For PuRu₂, the band gap is zero.

For PuBe₁₃, the band gap is zero.

The accepted value for the band gap of PuS is 0.24 eV.

PuGa₃ is metallic, so its band gap is 0 eV.